Laboratory data

[measured] Bi (285 to 314 K): volume thermal expansion coefficient = 40 10⁻⁶/K
[measured] GeO2 (P42/mnm, rutile): volume thermal expansion coefficient = 20 10⁻⁶/K
[measured] Al2SiO5 (andalusite, 293 K): volume thermal expansion coefficient = 16 10⁻⁶/K
[measured] Ag (298 K): volume thermal expansion coefficient = 57 10⁻⁶/K
[measured] KI (Fm-3m, rock-salt): volume thermal expansion coefficient = 123 10⁻⁶/K
[measured] Th (Fm-3m, α, fcc, from temperature slope of density, 298 K): volume thermal expansion coefficient = 34 10⁻⁶/K
[measured] KTaO3 (Pm-3m, cubic perovskite, 1000 K): volume thermal expansion coefficient = 27 10⁻⁶/K
[measured] Fe2SiO4 (fayalite, 298 to 1123 K): volume thermal expansion coefficient = 26 10⁻⁶/K
[measured] Ca3Al2O6 (300 K): volume thermal expansion coefficient = 20 10⁻⁶/K
[measured] Al (450 K): volume thermal expansion coefficient = 77 10⁻⁶/K
[measured] NaCl (Fm-3m, rock salt, 300 K): volume thermal expansion coefficient = 118 10⁻⁶/K
[measured] Fe: volume thermal expansion coefficient = 33 10⁻⁶/K